Laboratory data

In the laboratory, Fe7S8 shows a saturation moment per atom of 0.133 μB.